Experimental results

- SrFe12O19 (P63/mmc, magnetoplumbite): unit cell (experimental) c = 23.047 Å
- Mn0.45Fe2.55O4 (Fd-3m, spinel, coexisting with wustite, quenched from 1000 C): unit cell (experimental) a = 8.451 Å
- MgAl2O4 (Fd-3m, spinel): unit cell (experimental) a = 8.083 Å
- CdV2O4 (Fd-3m): unit cell (experimental) a = 8.696 Å